Laboratory data

ZrN | lab-measured | linear thermal expansion coefficient 7.2 10⁻⁶/K